As measured, B (α (rhombohedral)) is found to have a Vickers hardness of 42 GPa.
B4C (ceramic, sintered) was studied experimentally, and its Vickers hardness equals 44 GPa.
As measured, TiB2 (ceramic, hot-pressed at 1650 C, 94.4% dense, 873 K) is found to have a Vickers hardness of 9.8 GPa.
Zr (P63/mmc, hcp, Meyer hardness, 1.08 HV) was studied experimentally, and its Vickers hardness equals 1.2 GPa.
As measured, CaTiO3 (ceramic, perovskite, 92% dense) is found to have a Vickers hardness of 6.2 GPa.
SiC ((001) face, 6H, platelets with minor 4H, 298 K) was studied experimentally, and its Vickers hardness equals 30 GPa.
As measured, TiN (ceramic, grain size 50-80 nm, load 0.3 N) is found to have a Vickers hardness of 26 GPa.
As measured, Si3N4 (P31c, polycrystal, α) is found to have a Vickers hardness of 21 GPa.
As measured, Y2O3 (298 K) is found to have a Vickers hardness of 7 GPa.
As measured, WC (polycrystal, sintered without Co, 180 nm grains, 50 N load) is found to have a Vickers hardness of 17 GPa.
As measured, MoAlB (ceramic, hot-pressed, up to 96.7% dense) is found to have a Vickers hardness of 9.3 GPa.
As measured, Ir45Nb55 (amorphous) is found to have a Vickers hardness of 9.7 GPa.
SiC0.76N0.32 (amorphous, 293 K) was studied experimentally, and its Vickers hardness equals 38 GPa.
As measured, Si3N4 (ceramic, ceramic grade optimized for toughness) is found to have a Vickers hardness of 15 GPa.
Y3Al5O12 (ceramic) was studied experimentally, and its Vickers hardness equals 13 GPa.
Al23O27N5 (ceramic, γ-AlON, transparent ceramic, nominal AlON composition) was studied experimentally, and its Vickers hardness equals 20 GPa.
SiC (ceramic, pressureless sintered Enhanced Hexoloy, residual porosity, density 3.156 g/cm3) was studied experimentally, and its Vickers hardness equals 23 GPa.
As measured, TiB2 (ceramic, 293 K) is found to have a Vickers hardness of 30 GPa.
SiC (ceramic, commercial NC203 ceramic) was studied experimentally, and its Vickers hardness equals 24 GPa.
SiC0.33O1.33 (amorphous, polymer-derived, pyrolysed at 1200 C, under 1 wt% free carbon) was studied experimentally, and its Vickers hardness equals 8.4 GPa.
Si3N4 (polycrystal, α, minimum versus grain size, 18 um grains, 0.1 kg load, 298 K) was studied experimentally, and its Vickers hardness equals 36 GPa.
As measured, MgO (Fm-3m, (100) face, rock-salt) is found to have a Vickers hardness of 8.9 GPa.
Ti3AlC2 (polycrystal, 10 N load, approximate, 298 K) was studied experimentally, and its Vickers hardness equals 3 GPa.
As measured, Lu2O3 (ceramic, rare-earth-doped transparent ceramic) is found to have a Vickers hardness of 12 GPa.